Experiment gives S4N4 a melting point of 178 °C. Experiment gives BeAl2O4 a melting point of 1870 °C. Experiments find that PbTe (Fm-3m, rock salt, approximate) has a melting point of 920 °C. Experiment gives Pt0.442Rh0.558 (composition converted from wt%) a melting point of 1940 °C. Experiments find that TiO has a melting point of 1750 °C. Experiment gives GaAs (congruent, under As vapour pressure of about 2 atm) a melting point of 1240 °C. Experiments find that Sn (white, tetragonal) has a melting point of 232 °C. Experiments find that POF3 (triple point, 778 Torr) has a melting point of -39 °C. Experiment gives TaC (cubic) a melting point of 3950 °C. Experiments find that CdS (approximate) has a melting point of 1500 °C. Experiments find that Bi6Pb2O11 has a melting point of 686 °C. Experiment gives KMgCl3 a melting point of 488 °C. Experiments find that K3YCl6 has a melting point of 830 °C. Experiment gives Ta2Si a melting point of 2440 °C. Experiment gives AlCl3 (under pressure, sublimes at 1 atm) a melting point of 190 °C. Experiments find that AgNO3 has a melting point of 208 °C. Experiment gives SiO2 (approximate, rounded value) a melting point of 1700 °C. Experiment gives TlI a melting point of 442 °C. Experiments find that ZrC (Fm-3m, B1) has a melting point of 3450 °C. Experiment gives CrF3 a melting point of 1400 °C. Experiment gives CdSO4 (rhombic) a melting point of 1000 °C. Experiment gives Dy a melting point of 1410 °C. Experiments find that Mg (hcp) has a melting point of 657 °C. Experiment gives TaN a melting point of 3070 °C.